TiO2 (P42/mnm, rutile, 298 K) | experimental | elastic constant C44 126 GPa
Bi12SiO20 (sillenite) | experimental | elastic constant C44 24.7 GPa
TlBr (293 K) | experimental | elastic constant C44 7.56 GPa